Researchers measured Cs11O3Rb7 (5p1/2, Cs in Cs11O3 cluster, for Cs) and found that its core-level binding energy is 13.1 eV.
Researchers measured MgO (film, 1s, C 1s at 284.6 eV, at MgO/Co interface, for Mg) and found that its core-level binding energy is 1303.8 eV.
Researchers measured KI (3s, for I) and found that its core-level binding energy is 1071.5 eV.
When Ga2O3 (3s, for Ga) is measured, the core-level binding energy is 160 eV.
Researchers measured Ir (3d5/2, for Ir) and found that its core-level binding energy is 2041 eV.
When Cu2ZnSnS4 (film, 3d5/2; electrodeposited and sulfurised, for Sn) is measured, the core-level binding energy is 486.8 eV.
Researchers measured Pd(CN)2 (3d5/2, for Pd) and found that its core-level binding energy is 339.6 eV.
Researchers measured Si (1s, (100) substrate under HfO2/SiO2 film stack, for Si) and found that its core-level binding energy is 1838.3 eV.
When Mg3(VO4)2 (powder, V 2p1/2, for V) is measured, the core-level binding energy is 524.9 eV.
Researchers measured CsI (3p1/2, for Cs) and found that its core-level binding energy is 1067.5 eV.
When Zr0.76Fe0.24 (amorphous, 2p3/2, argon-sputtered meltspun ribbon, for Fe) is measured, the core-level binding energy is 707 eV.
Researchers measured La2O3 (3d5/2, lower-energy component of split line, for La) and found that its core-level binding energy is 834.4 eV.